Reported measurements

## Al9Co2Sr (P6/mmm)
Lab-measured results
unit cell: a = 7.91 Å, c = 3.96 Å

## Os2Ge3 (orthorhombic Ru2Ge3 type)
Lab-measured results
unit cell: c = 5.75 Å

## K2Mg(SO4)2(H2O)6 (schönite)
Lab-measured results
unit cell: a = 9.04 Å, b = 12.24 Å, c = 6.09 Å

## ZnS (2H)
Lab-measured results
unit cell: a = 3.82 Å, c = 6.25 Å

## Pb2Ag5Sb13S24 (roschinite)
Lab-measured results
unit cell: a = 12.95 Å, b = 19.05 Å, c = 4.24 Å

## NaF (Fm-3m, rock salt)
Lab-measured results
unit cell: a = 4.64 Å

## Cu3TiO4 (α, rhombohedral)
Lab-measured results
unit cell: a = 3.04 Å, c = 17.19 Å

## AmF4 (ZrF4 type)
Lab-measured results
unit cell: a = 12.49 Å, b = 10.47 Å, c = 8.19 Å

## Mn (γ (A6), electrolytic, face-centred tetragonal cell)
Lab-measured results
unit cell: a = 3.78 Å, c = 3.54 Å

## Mg(OH)2 (brucite)
Lab-measured results
unit cell: a = 3.15 Å, c = 4.77 Å

## (NH4)2NaFeF6 (Fm-3m, cubic elpasolite)
Lab-measured results
unit cell: a = 8.48 Å

## Cu3SbS4 (298 K)
Lab-measured results
unit cell: a = 5.38 Å

## H3NBH3 (orthorhombic (low-temperature), 200 K)
Lab-measured results
unit cell: a = 5.39 Å

## YbBr3 (R-3, FeCl3 type)
Lab-measured results
unit cell: a = 6.98 Å, c = 19.11 Å

## Zn5Co2Ta2O12 (Fd-3m, spinel)
Lab-measured results
unit cell: a = 8.59 Å

## (SnS)1.15TaS2 (orthorhombic misfit layer, SnS sublattice of misfit compound)
Lab-measured results
unit cell: b = 5.74 Å